Laboratory data

Measurements on Si (at 2000 nm) yield a refractive index of 3.5. By experiment, one obtains for Mg1.28Fe0.72SiO4 (Pnma, at 589 nm, olivine, natural mineral, minor Mn and Ca, greatest principal value) a refractive index of 1.7.